Experimental results

Measurements on B (β-rhombohedral) yield a density of 2.356 g/cm³. By experiment, one obtains for Mn23C6 a density of 7.53 g/cm³. By experiment, one obtains for LaB6 a density of 4.7 g/cm³. Measurements on BN (F-43m, polycrystal, cubic, compact pressed at 2440 C, no residual graphitic BN) yield a density of 3.49 g/cm³. By experiment, one obtains for La2O3 (approximate) a density of 6.51 g/cm³. Measurements on Cr2AlC (polycrystal, dense hot-pressed sample) yield a density of 5.17 g/cm³. By experiment, one obtains for CePO4(H2O) (P6222, rhabdophane, calculated from X-ray cell) a density of 4.72 g/cm³. Measurements on Al2O3 (polycrystal) yield a density of 3.981 g/cm³. Measurements on LaF3 (P-3c1) yield a density of 5.941 g/cm³. Measurements on CaZn(CO3)2 (minrecordite, given as specific gravity) yield a density of 3.45 g/cm³. Measurements on Zn3P2 (P42/nmc, tetragonal) yield a density of 4.54 g/cm³. Measurements on ThOSe (P4/nmm, PbFCl type, directly measured density) yield a density of 9.61 g/cm³.